Table 2. Forbidden gap of some solids
Material	$E_g$ (eV)
LuRu2	0
Cr3Ru	0